Q: What unit cell has been measured for KYbSiS4 (monoclinic)?
A: b = 6.557 Å.

Task: give the experimental result for Li2FeSiO4 (Pmn21).
Answer: unit cell a = 6.269 Å, b = 5.345 Å, c = 4.962 Å

Task: give the experimental result for Zn3P2 (P42/nmc, D5_9).
Answer: unit cell a = 8.089 Å, c = 11.407 Å

Task: give the experimental result for Ni50Mn35In15 (monoclinic martensite).
Answer: unit cell a = 4.377 Å, b = 5.654 Å, c = 21.594 Å

Q: What unit cell has been measured for ZrV0.2Cr1.8 (Fd-3m, C15)?
A: a = 7.216 Å.

Task: give the experimental result for LiTh2(PO4)3 (monoclinic).
Answer: unit cell a = 17.43 Å, b = 6.82 Å, c = 8.14 Å

Q: What unit cell has been measured for Rh17Ge22 (tI156 chimney-ladder)?
A: a = 5.604 Å, c = 78.45 Å.

Q: What unit cell has been measured for Hg3ClO (poyarkovite)?
A: a = 18.82 Å, b = 9.02 Å, c = 16.79 Å.

Q: What unit cell has been measured for Tl (hexagonal)?
A: a = 3.457 Å, c = 5.525 Å.

Task: give the experimental result for BaMg2Bi2 (P-3m1, Al2CaSi2 type).
Answer: unit cell a = 4.86 Å, c = 8.22 Å

Task: give the experimental result for GdFe11TiC (I4/mmm, ThMn12 type).
Answer: unit cell a = 8.58 Å, c = 4.81 Å

Q: What unit cell has been measured for Fe3C (θ)?
A: a = 5.09 Å, b = 6.74 Å, c = 4.53 Å.

Task: give the experimental result for Pr1.5Ce0.5Fe17 (R-3m, powder, rhombohedral Th2Zn17 type, 298 K).
Answer: unit cell a = 8.565 Å

Q: What unit cell has been measured for ThGeS (powder, tetragonal)?
A: c = 17.14 Å.

Q: What unit cell has been measured for KInS2 (KInS2-I, TlGaSe2 type)?
A: a = 10.981 Å, b = 10.979 Å, c = 15.01 Å.

Q: What unit cell has been measured for HgO (montroydite, 298 K)?
A: a = 6.608 Å, b = 5.518 Å, c = 3.519 Å.

Q: What unit cell has been measured for Li (P63/mmc, A3, formed by spontaneous transformation at -195 C)?
A: a = 3.1 Å.

Q: What unit cell has been measured for (PbSe)0.99WSe2 (film, misfit layer compound, in-plane, PbSe constituent sublattice)?
A: a = 6.18 Å.

Task: give the experimental result for UAl3 (Pm-3m, L12).
Answer: unit cell a = 4.26 Å

Task: give the experimental result for MnZn3 (I-43m, γ-brass).
Answer: unit cell a = 9.12 Å

Q: What unit cell has been measured for K2NbOF5(KHF2) (monoclinic)?
A: a = 8.82 Å, b = 14.02 Å, c = 6.82 Å.

Task: give the experimental result for Zr2Si (tetragonal).
Answer: unit cell c = 5.298 Å

Task: give the experimental result for BaCoO3 (P63/mmc, 2H-BaNiO3 type).
Answer: unit cell a = 5.652 Å, c = 4.763 Å

Q: What unit cell has been measured for CaAlSiN3 (orthorhombic)?
A: a = 9.781 Å.

Task: give the experimental result for K2SO4(SbF3)2 (monoclinic).
Answer: unit cell a = 9.225 Å, b = 5.632 Å, c = 19.379 Å

Task: give the experimental result for Np3S5 (orthorhombic).
Answer: unit cell a = 7.42 Å, b = 8.07 Å, c = 11.71 Å

Task: give the experimental result for DyRhSn (P-62m, Fe2P type).
Answer: unit cell a = 7.529 Å, c = 3.771 Å

Task: give the experimental result for Sr8Al11Ga5Si30 (I-43m, powder, type VIII clathrate, 298 K).
Answer: unit cell a = 10.449 Å

Task: give the experimental result for Cu2CdSnSe4 (tetragonal).
Answer: unit cell a = 5.814 Å

Task: give the experimental result for GaTe (monoclinic, alternative cell setting with beta 45.4 deg).
Answer: unit cell a = 23.81 Å, c = 10.48 Å

Q: What unit cell has been measured for Ni4Ti3 (R-3, hexagonal cell)?
A: a = 11.24 Å, c = 5.077 Å.

Q: What unit cell has been measured for C60 (Fm-3m, fcc, 298 K)?
A: a = 14.2 Å.